Laboratory data

compound, source, linear thermal expansion coefficient [10⁻⁶/K]
"Yb0.01Y0.99Al3(BO3)4 (Yb 1 at.%, along c, 300 K)", experimental, 8.1
Y2O3 (1273 K), experimental, 8.3